Values from experiment

Q: What piezoelectric coefficient d32 has been measured for Ba2NaNb5O15 (296 K)?
A: -6 pC/N.